| compound | linear thermal expansion coefficient [10⁻⁶/K], lab-measured |
|---|---|
| AgCl0.5Br0.5 (cubic) | 33 |
| Cu (polycrystal, oxygen-free high-conductivity copper, 99.95%, 1073 K) | 22 |
| Al2O3 (along c, 2000 K) | 12 |
| LiAlSiO4 (high eucryptite, along c) | -16 |
| LiNbO3 (linear coefficient of a quadratic expansion fit, in the basal plane) | 15 |
| Mg2Al4Si5O18 (cordierite) | 1.4 |
| Al2SiO5 (sillimanite, mean value up to 1200 C) | 5 |
| Ca2Al2SiO7 (gehlenite) | 9.1 |
| Ta2N (approximate, 294 to 1270 K) | 5.2 |
| Al2O3 (ceramic, 99.6% alumina, 298 to 873 K) | 7.5 |
| Mg0.75Fe1.10Mn0.15SiO4 (olivine, along b, 296 to 1173 K) | 11 |
| ZnSiP2 (I-42d, chalcopyrite, along a, 298 K) | 5.9 |
| Pt0.847Rh0.125Au0.028 (293 to 373 K) | 8.4 |
| Zr | 6 |
| Pu (polycrystal, γ, earlier, less pure samples, on heating) | 39 |
| CdAu (293 K) | 19 |
| PbWO4 (I41/a, powder, scheelite, in the basal plane, 303 K) | 8.1 |
| Fe0.992P0.008 (polycrystal, pressed and sintered, slightly porous) | 13 |
| Y3Al5O12 (100 K) | 1.9 |
| Au (commercially pure) | 14 |
| YVO4 (I41/amd, zircon, along c, 293 to 793 K) | 10 |
| B4C (rhombohedral) | 5.6 |
| Al2O3 (ceramic, technical ceramic C799, density 3.7 g/cm3) | 7 |
| AlNi3 (293 K) | 12 |